[lab-measured] Fe (approximate, from saturation magnetisation): saturation moment per atom = 2.2 μB
[lab-measured] Co (fcc, total moment, extrapolated to 0 K from data above 722 K, 0 K): saturation moment per atom = 1.75 μB